Reported measurements

## Si (pure)
Experimental results
band gap: 1.09 eV

## PbSe (0 K)
Experimental results
band gap: 0.17 eV

## ZnS (P63mc, wurtzite, 298 K)
Experimental results
band gap: 3.58 eV

## CuBaSiTe3 (monoclinic)
Experimental results
band gap: 1.65 eV

## Si (crystalline)
Experimental results
band gap: 1.1 eV

## Zn0.67Mg0.33O (film, at onset of MgO phase segregation)
Experimental results
band gap: 4.0 eV

## Al0.27Ga0.73As (film, onset in yield spectrum, 53 Å barrier layers in GaAs multilayer, photoemission yield spectroscopy, 120 K)
Experimental results
band gap: 1.84 eV

## BaS
Experimental results
band gap: 3.78 eV

## BP (F-43m, zinc blende, indirect, electroluminescence, 298 K)
Experimental results
band gap: 1.97 eV

## Cu2SrSiS4 (trigonal)
Experimental results
band gap: 3.4 eV

## SiC (6H)
Experimental results
band gap: 2.99 eV

## Cu2O (direct, 4.2 K)
Experimental results
band gap: 2.17 eV

## GaAs0.84P0.16 (film, direct, n~1e17 cm-3, optical, 295 K)
Experimental results
band gap: 1.62 eV

## KH2PO4 (298 K)
Experimental results
band gap: 7.0 eV

## Si (approximate value)
Experimental results
band gap: 1.13 eV

## InN (direct)
Experimental results
band gap: 0.63 eV

## ZnS (cubic, direct, luminescence, 300 K)
Experimental results
band gap: 3.72 eV

## Cu3AsSe4 (298 K)
Experimental results
band gap: 0.88 eV

## LiZnAs (direct)
Experimental results
band gap: 1.5 eV

## Be0.10Mg0.34Zn0.56O (P63mc, film, wurtzite)
Experimental results
band gap: 4.5 eV

## GaP0.73Sb0.27 (low-temperature luminescence peak, photoluminescence)
Experimental results
band gap: 1.39 eV

## CdSe (0 K)
Experimental results
band gap: 1.85 eV

## Cu2CdSnS4 (I-42m, stannite, direct, average or recommended value, 300 K)
Experimental results
band gap: 1.24 eV

## GaAs (direct, recommended value)
Experimental results
band gap: 1.42 eV